Experimental results

Experiment gives YbSi2 (relative to YbAl2, for Yb, 4.2 K) an isomer shift of 0.02 mm/s.
Experiment gives Cs2CO3 (relative to BaAl4, corrected for zero-point motion, for Cs, 4.2 K) an isomer shift of -0.32 mm/s.
Experiments find that SbI3 (powder, relative to SnO2 source, for Sb, 78 K) has an isomer shift of -16 mm/s.
Experiment gives CoFeF5(H2O)7 (Fe3+ in FeF5(OH2) octahedra, relative to metallic iron at RT, for Fe, 297 K) an isomer shift of 0.4 mm/s.
Experiments find that SnBr4 (relative to SnO2, for Sn, 77 K) has an isomer shift of 1.1 mm/s.
Experiments find that AlFeF5(H2O)7 (relative to metallic Fe, for Fe, 293 K) has an isomer shift of 1.2 mm/s.
Experiment gives Tl2Ca2Ba2(Cu0.98Fe0.02)3O10 (powder, 2223, tetragonal, relative to α-Fe; doublet 2, 48% area, for Fe, 298 K) an isomer shift of 0.081 mm/s.
Experiment gives FeTiO3 (R-3, ilmenite, against metallic iron at room temperature; ilmenite in lunar rock, for Fe, 77 K) an isomer shift of 1.2 mm/s.
Experiment gives Fe2O3 (γ, octahedral site, relative to sodium nitroprusside (SNP), for Fe) an isomer shift of 0.68 mm/s.
Experiment gives NpAl2 (Fd-3m, cubic Laves phase, relative to NpO2, for Np, 4.2 K) an isomer shift of 5.7 mm/s.
Experiments find that Gd (155Gd, relative to GdF3, for Gd) has an isomer shift of -0.59 mm/s.
Experiments find that Fe3C (cementite, relative to alpha-Fe, for Fe) has an isomer shift of 0.19 mm/s.